{"formula": "RbBr (Fm-3m, NaCl type, to CsCl type)", "source": "measured", "transition pressure [GPa]": 0.45}
{"formula": "GaAs (pressure calibration point, 298 K)", "source": "measured", "transition pressure [GPa]": 18.3}
{"formula": "SrH2 (Pnma, cotunnite, to hexagonal Ni2In structure)", "source": "measured", "transition pressure [GPa]": 10}
{"formula": "Sb (R-3m, α (α-As type, hR2), to β, β-Sb type (mP4))", "source": "measured", "transition pressure [GPa]": 8}
{"formula": "NaAlGeO4 (NaAlSiO4 type, to CaFe2O4 type, 1273 K)", "source": "measured", "transition pressure [GPa]": 12}
{"formula": "Ti (P63/mmc, hcp α, to hexagonal ω, 300 K)", "source": "measured", "transition pressure [GPa]": 5}
{"formula": "Mg2SiO4 (olivine, to spinel, 1300 K)", "source": "measured", "transition pressure [GPa]": 12.5}
{"formula": "TlS (I4/mcm, TlS I, TlSe type, to CsCl type, from metastable TlS I)", "source": "measured", "transition pressure [GPa]": 24}
{"formula": "PdF2 (P42/mnm, rutile type, to CaF2 type)", "source": "measured", "transition pressure [GPa]": 6}
{"formula": "Sr (Sr III, to Sr IV (monoclinic Ia), approximate)", "source": "measured", "transition pressure [GPa]": 35}
{"formula": "TiO2 (P42/mnm, rutile, to high-pressure phase, under shock loading, single shot, along [110])", "source": "measured", "transition pressure [GPa]": 15.2}
{"formula": "YbO (isostructural (isomorphic) transition)", "source": "measured", "transition pressure [GPa]": 8}